Experimental results

compound	unit cell (measured)
Mg2SiO4 (olivine (forsterite), 296 K)	a = 4.753 Å, b = 10.194 Å, c = 5.981 Å
Rb2U2O5Cl4(H2O)2	a = 8.54 Å, b = 8.096 Å, c = 21.735 Å
YbB6 (polycrystal)	a = 4.147 Å
Ag2F (P-3m1, trigonal (C6))	a = 3.002 Å, c = 5.701 Å
YbZn (Pm-3m, CsCl type, 298 K)	a = 3.629 Å
CuAgSe (eucairite, full orthorhombic cell, fivefold superstructure along b)	b = 20.35 Å
Sm3Ni0.5SnS7 (hexagonal)	a = 9.79 Å, c = 6.146 Å
NiSi (polycrystal, MnP structure, 298 K)	a = 5.177 Å, b = 3.325 Å, c = 5.616 Å
UFeS3	a = 3.8 Å, b = 11.63 Å, c = 8.72 Å
BN (hexagonal (h-BN))	a = 2.5 Å, c = 6.6 Å
Ca5Si6O17(H2O)5 (clinotobermorite MDO2, triclinic C-centred cell)	a = 11.274 Å, b = 7.344 Å, c = 11.468 Å
TlF (orthorhombic)	a = 5.18 Å, b = 5.495 Å, c = 6.08 Å
Al3CuNd (Al3CuHo type)	a = 4.192 Å
CoGe2 (tetragonal)	a = 5.68 Å, c = 10.81 Å
Nb4AlC3 (413 MAX phase)	a = 3.13 Å, c = 24.12 Å
Cu2S (low chalcocite (γ), 298 K)	a = 15.27 Å, b = 11.93 Å, c = 13.45 Å